Experiments find that Rb0.2MnO2 (psilomelane type) has a unit cell of a = 15.04 Å, b = 2.886 Å, c = 14.64 Å.

Experiments find that La0.3Sr0.7Ti0.55Co0.45O3 (Pm-3m, powder, cubic perovskite, 1173 K) has a unit cell of a = 3.939 Å.

Experiment gives Ag2Al (ζ, hP2) a unit cell of a = 2.89 Å.

Experiment gives MnP (orthorhombic) a unit cell of a = 5.258 Å, b = 3.172 Å, c = 5.918 Å.

Experiments find that Ni(OH)2 (powder, β, commercial battery powder, possibly lightly doped, 298 K) has a unit cell of a = 3.116 Å.

Experiments find that Ba2Sm3F(SiO4)3 (P63/m, apatite) has a unit cell of a = 9.77 Å, c = 7.111 Å.

Experiments find that Rh0.655Ru0.345 (α, annealed at 1700 °C, trace of ε phase) has a unit cell of a = 3.806 Å.

Experiments find that Fe0.953O (defect rock salt) has a unit cell of a = 4.309 Å.

Experiment gives BaSi2O2N2 a unit cell of a = 14.39 Å, b = 5.343 Å, c = 4.833 Å.

Experiments find that BaBiO3 (distorted perovskite, primitive subcell, true cell may be larger) has a unit cell of a = 4.343 Å, b = 4.358 Å, c = 4.333 Å.

Experiments find that La0.8Ca0.2Cr0.78Co0.1Mn0.12O3 (powder, orthorhombic perovskite) has a unit cell of a = 5.474 Å, b = 7.753 Å, c = 5.51 Å.

Experiment gives S (face-centred orthorhombic) a unit cell of b = 12.92 Å.

Experiment gives Ge2Sb2Te5 (trigonal) a unit cell of a = 4.225 Å.

Experiment gives NH4AlSi3O8(H2O)0.5 (buddingtonite, 298 K) a unit cell of a = 8.8 Å, b = 13.02 Å, c = 7.18 Å.

Experiments find that NdCo12B6 (R-3m, SrNi12B6 type, 298 K) has a unit cell of c = 7.471 Å.

Experiments find that GaS0.5Se0.5 (P63/mmc, GaS type) has a unit cell of a = 3.672 Å, c = 15.832 Å.

Experiments find that GdCa4O(BO3)3 has a unit cell of a = 8.098 Å.

Experiments find that Mn3GaN0.5 (perovskite, 293 K) has a unit cell of a = 3.864 Å.

Experiment gives ErBa2Cu3O7.02 (orthorhombic, 10 K) a unit cell of a = 3.81 Å, b = 3.879 Å, c = 11.625 Å.

Experiment gives Co0.3Fe0.7Si a unit cell of a = 4.47 Å.

Experiments find that C60 (fcc) has a unit cell of a = 14.161 Å.

Experiments find that RhTaO4 has a unit cell of a = 4.693 Å, c = 3.026 Å.

Experiments find that CsClO4 (H0_5 type, cubic, 513 K) has a unit cell of a = 7.99 Å.

Experiments find that CoGeTe (orthorhombic) has a unit cell of b = 6.233 Å.